Experimental results

## CrF2 (monoclinic)
Measured results
density: 3.79 g/cm³

## RuSi (cubic, from unit cell size, the other of two cubic modifications)
Measured results
density: 8.3 g/cm³

## KCl (Fm-3m, sylvite, given as specific gravity)
Measured results
density: 1.99 g/cm³

## Yb2C3 (I-43d, Pu2C3 type, X-ray density; prepared at 70 kbar, 1300 C)
Measured results
density: 9.65 g/cm³